compound	density (measured) [g/cm³]
FeS (293 K)	4.8
VB	5.6
B6Al0.185CN0.256 (orthorhombic, calculated from X-ray cell)	2.5
KCl (500 K)	1.9
RbH2PO4	2.8
Cu (initial density of shock-wave samples)	8.9
MnPb2F6 (P42/nbc, powder, tetragonal)	7.1
FeAl2O4 (Fd-3m, spinel)	4.2